Experimental results

composition	Young's modulus (experimental) [GPa]
Mg80Ce10Ni10 (amorphous, 298 K)	50.2
BeO (ceramic, 99.5% BeO, density 2.87 g/cm3)	345
BeO (ceramic, dense, grain size 20 um, 298 K)	400
In (298 K)	10.7
MoS2 (3-11 layers, in the basal plane)	246
Al (polycrystal, commercial-purity Al 1070)	69
Ti55C45 (polycrystal, hot-pressed, 208 nm grain size)	449
C (Fd-3m, polycrystal, diamond, CVD diamond, 300 K)	1143
TiCoSb (polycrystal, half-Heusler, spark plasma sintered)	196
Cu (polycrystal, oxygen-free copper, 99.9%, typical wrought)	117
Co0.95Pd0.05Te0.05Sb3 (polycrystal, doped with 0.1 at% Ce)	140.6
Au (commercially pure)	71
Si3N4 (ceramic, hot pressed, 293 K)	311
SiC (film, 773 K)	404
AlN (P63mc, ceramic, wurtzite)	300
MgO (ceramic, 811 K)	262
Se (amorphous)	9.62
Sb (298 K)	54.92
GaSb (matches 1/s11, i.e. along [100])	63.32
Na (low reliability, 90 K)	8.95
Ni5Si3	176.58
BeO (ceramic, sintered, approximate, 298 K)	360
(ZrO2)0.98(Y2O3)0.02 (ceramic, tetragonal, coated starting powder)	170
FeAl (Pm-3m, polycrystal, B2, typical for 40-49 at.% Al)	250
W (fibre, along its axis)	410
Pu	96
Bi0.5Sb1.5Te3 (polycrystal, hot pressed)	42
Ni (polycrystal, nanocrystalline electrodeposit, grain size 96 nm, quasi-isotropic)	229
PbNb2O6 (ceramic)	40
AlN (ceramic, hot-pressed, 1673 K)	276
Ni (fcc, derived from single-crystal elastic constants, along [331])	216.2
Si (LSI chip)	170